composition, source, reflectance [%]
"Co (Fm-3m, film, at 234 nm, fcc, approximate, at 5.3 eV)", measured, 40
"Bi2Se2Te (at 420 nm, skippenite, R2, higher reflectance of anisotropic section, natural sample)", measured, 43
"Nb (at 10000 nm, smooth surface, 298 K)", measured, 98
"FeS2 (Pnnm, at 640 nm, marcasite, R2, higher of two polarisations, polished section)", measured, 52
"Cu (film, at 600 nm, fresh vacuum-evaporated surface)", measured, 93
"Ni11As8 (P41212, at 400 nm, maucherite, R2, higher reflectance of anisotropic section)", measured, 48
"AuSb2 (Pa-3, at 640 nm, aurostibite)", measured, 64
"CaF2 (Fm-3m, at 10000 nm, fluorite, polished surface)", measured, 2
"MoS2 (at 590 nm, molybdenite, along c)", measured, 21
"NiSbS (P213, at 580 nm, ullmannite)", measured, 46
"Cu12Sb4S13 (at 470 nm, tetrahedrite)", measured, 32
"CaWO4 (at 20000 nm, scheelite, polished surface)", measured, 7
"Ti2O3 (at 589 nm, maximum of anisotropic reflectance)", measured, 20
Zn (at 578 nm), measured, 79
"Mn2SiO4 (at 589.3 nm, tephroite)", measured, 8.2
"MgAl2O4 (Fd-3m, at 589 nm, spinel)", measured, 6.8
"Bi (at 700 nm, native bismuth, minimum reflectance Rp of polished section)", measured, 65
W (at 1239.8 nm), measured, 65
Rh (at 300 nm), measured, 70
"Al (film, at 600 nm, evaporated in ultrahigh vacuum, unoxidized, 298 K)", measured, 91
"Au (at 589 nm, gold, native gold mineral)", measured, 83
"Cu2Sb (P4/nmm, at 640 nm, cuprostibite, R2 of anisotropic polished section, natural mineral)", measured, 52
"Au ((110) face, at 12398 nm, electropolished)", measured, 100
"PtS (at 460 nm, cooperite)", measured, 40